What is the gap of YFe2SiC? It has none, as it is a metal.

CuYO2's gap is approximately 3.5 eV.